Q: What activation energy of ionic conduction has been measured for AgBr (618 to 683 K)?
A: 1.13 eV.

Q: What activation energy of ionic conduction has been measured for Ce0.8Sm0.2O2 (ceramic, total conductivity, oxygen-deficient O2-delta, sol-gel auto-combustion, sintered at 1300 C, for O)?
A: 0.6 eV.

Task: give the experimental result for (ThO2)0.92(Y2O3)0.08 (Fm-3m, fluorite, for O).
Answer: activation energy of ionic conduction 1.1 eV

Task: give the experimental result for TlSn2F5 (for F).
Answer: activation energy of ionic conduction 0.52 eV

Q: What activation energy of ionic conduction has been measured for LiN3 (powder, pressed powder, 445 to 553 K)?
A: 1.87 eV.

Task: give the experimental result for Ce0.82Dy0.155Sr0.025O2 (ceramic, grain conductivity, sintered at 1200 C, oxygen-deficient, for O, 523 to 773 K).
Answer: activation energy of ionic conduction 0.86 eV

Task: give the experimental result for (Li2O)6(SiO2)19 (amorphous, glass, DC conductivity, for Li).
Answer: activation energy of ionic conduction 0.683 eV

Q: What activation energy of ionic conduction has been measured for Ce0.82Dy0.155Sr0.025O2 (ceramic, total conductivity, oxygen-deficient O2-delta, sintered at 1200 C, for O)?
A: 0.73 eV.

Task: give the experimental result for SrF2 (nanocrystalline, from conductivity times T, for F).
Answer: activation energy of ionic conduction 0.88 eV

Q: What activation energy of ionic conduction has been measured for BaCe0.85Yb0.15O2.925 (proton conduction, nominal oxygen content, for H)?
A: 0.54 eV.

Q: What activation energy of ionic conduction has been measured for Cu1.85Li0.15S (superionic, total ionic conduction, mixed Cu and Li cations, 628 K)?
A: 0.45 eV.

Task: give the experimental result for NaF (polycrystal, 603 to 1263 K).
Answer: activation energy of ionic conduction 1.42 eV